Experimental results

Experiments find that TiPd3 (hexagonal) has a unit cell of a = 5.48 Å.
Experiments find that Ni50Mn25Ga19Fe6 (polycrystal, 7M martensite, as-spun fibre, nominal composition, 298 K) has a unit cell of a = 6.16 Å, b = 5.75 Å, c = 5.51 Å.
Experiment gives Na0.54TiO2 (R-3m, α-NaFeO2 type) a unit cell of a = 2.98 Å, c = 16.93 Å.
Experiment gives K2Cd(CN)4 (Fd-3m, spinel) a unit cell of a = 12.8 Å.
Experiments find that PaO2 (Fm-3m, fluorite) has a unit cell of a = 5.51 Å.
Experiments find that RbO2 (I4/mmm, C11, CaC2 type) has a unit cell of c = 7 Å.
Experiments find that Co9S8 (Fm-3m, D8_9 type) has a unit cell of a = 9.93 Å.
Experiment gives Y(PO3)3 (monoclinic C-form, Ic setting) a unit cell of a = 11.26 Å, b = 19.93 Å, c = 10.03 Å.